Experimental results

NaIO3 (Pnma, orthorhombic) by measurement -> density 4.4 g/cm³
Pb9Sb22S42 (P63, zinkenite) by measurement -> density 5.34 g/cm³
HgO (montroydite, 298 K) by measurement -> density 11.23 g/cm³
CaMg(CO3)2 (R-3, dolomite, given as specific gravity) by measurement -> density 2.86 g/cm³
K3Sb (α) by measurement -> density 2.35 g/cm³
Be12Nb (tetragonal) by measurement -> density 2.9 g/cm³
CdO (Fm-3m, rock-salt) by measurement -> density 8.15 g/cm³
Al2SiO5 (Pnma, sillimanite, 293 K) by measurement -> density 3.25 g/cm³
K4Ge4Se10 (monoclinic, second modification, X-ray density, 100 K) by measurement -> density 3.669 g/cm³
FeS2 (pyrite, mean specific gravity of gem material) by measurement -> density 4.9 g/cm³
Na2HPO4(H2O)7 (given as specific gravity) by measurement -> density 1.679 g/cm³
Pt0.68Rh0.32 (true density) by measurement -> density 18.74 g/cm³